Laboratory data

Measurements on LiMnPO4 (lithiophilite) yield a density of 3.3 g/cm³.
By experiment, one obtains for K2SnTe5 (tetragonal) a density of 5 g/cm³.
By experiment, one obtains for VO (Fm-3m, rock-salt, 287 K) a density of 5.8 g/cm³.
By experiment, one obtains for Na4Ti2Si8O22(H2O)5 (penkvilksite) a density of 2.6 g/cm³.
By experiment, one obtains for Fe2SiO4 (fayalite, at STP) a density of 4.4 g/cm³.
By experiment, one obtains for Pr (P63/mmc, hcp) a density of 6.8 g/cm³.
By experiment, one obtains for Pt3In (yixunite) a density of 18 g/cm³.
Measurements on NiO (crystallised) yield a density of 6.8 g/cm³.
By experiment, one obtains for Nb0.99Zr0.01 a density of 8.6 g/cm³.
By experiment, one obtains for C (Fd-3m, diamond, approximate average for gem material, from specific gravity) a density of 3.5 g/cm³.
By experiment, one obtains for Nd (at STP) a density of 7 g/cm³.
Measurements on Al2O3 (R-3c, corundum, Cr-doped (synthetic ruby), flux-grown, with flux inclusions) yield a density of 4 g/cm³.
By experiment, one obtains for Lu3Fe5O12 (Ia-3d, garnet) a density of 7.1 g/cm³.
By experiment, one obtains for FeO(OH) (Cmc21, lepidocrocite, γ, calculated from X-ray cell) a density of 4 g/cm³.
By experiment, one obtains for TaCl5 (288 to 298 K) a density of 3.7 g/cm³.
Measurements on KAl(SO4)2 (P321, anhydrous alum, trigonal P321) yield a density of 2.8 g/cm³.
Measurements on Fe (δ, high-temperature phase, first solid formed on freezing) yield a density of 7.4 g/cm³.
By experiment, one obtains for Cr a density of 7.1 g/cm³.
By experiment, one obtains for ZrC (Fm-3m, rocksalt, 298 K) a density of 6.5 g/cm³.
By experiment, one obtains for InAs (F-43m, zincblende, solid at the melting point, 1215 K) a density of 5.5 g/cm³.
By experiment, one obtains for NaAlSi3O8 (P-1, high albite (analbite), 298 K) a density of 2.6 g/cm³.
By experiment, one obtains for Fe (α bcc, 293 K) a density of 7.9 g/cm³.
Measurements on NaF yield a density of 2.8 g/cm³.
By experiment, one obtains for Ca2MgSi2O7 (akermanite, 298 K) a density of 2.9 g/cm³.
By experiment, one obtains for HoN (cubic) a density of 10 g/cm³.
Measurements on Pb (standard conditions) yield a density of 11 g/cm³.
By experiment, one obtains for KSc(MoO4)2 (P-3m1, directly measured density) a density of 3.2 g/cm³.
Measurements on Ta5Si3 (I4/mcm, β, Si3W5 type) yield a density of 13 g/cm³.
By experiment, one obtains for CaSO4 (anhydrite, given as specific gravity) a density of 2.9 g/cm³.
By experiment, one obtains for Cu2.47Ba6Cd0.52Sn4S16 (cubic, calculated from X-ray cell) a density of 4.4 g/cm³.
By experiment, one obtains for CeS a density of 5.9 g/cm³.
Measurements on Cr(NH3)6HgCl5 (Fd-3c) yield a density of 2.4 g/cm³.